Values from experiment

As measured, Th(O2)SO4(H2O)3 (powder, orthorhombic, tentative cell from powder data alone) is found to have a unit cell of a = 16.4 Å, b = 10.3 Å, c = 4.23 Å.

K (Im-3m, bcc, 293 K) was studied experimentally, and its unit cell equals a = 5.32 Å.